formula	quadrupole splitting (measured) [mm/s]
SrFe12O19 (2b site, for Fe, 300 K)	2.3
ZnF2 (dilute 57Fe impurity in host, for Fe, 4.2 K)	3.13
GdCr6Al6 (I4/mmm, ThMn12 type, for Gd)	0.2
NH4SnCl3(H2O) (for Sn, 80 K)	1.04